formula	unit cell (measured)
BaTi6V2O16(H2O) (I41/a, mannardite, natural sample, supercell with doubled c)	a = 14.36 Å, c = 5.91 Å
Li4(BePO4)3Br (sodalite type)	a = 8.08 Å
Gd2O3 (monoclinic)	a = 14.06 Å, b = 3.57 Å, c = 8.76 Å
HgS (α, cinnabar)	a = 4.15 Å, c = 9.5 Å
Fe1.4Ni1.3Sn0.3O4 (Fd-3m, powder, spinel)	a = 8.39 Å
Ce2O3 (hexagonal A-type)	a = 3.89 Å, c = 6.06 Å
Ta2O5 (β, orthorhombic)	c = 3.9 Å
AlB2 (hexagonal)	a = 3.01 Å
Li4SnS4(H2O)13 (cubic, 193 K)	a = 12.74 Å
Hf (β, cI2, phase stable above 1995 C)	a = 3.61 Å
(NH4)2PtCl6 (Fm-3m, K2PtCl6 type)	a = 9.84 Å
Rb2LiHoCl6 (Fm-3m, elpasolite (cubic K2NaAlF6 type))	a = 10.34 Å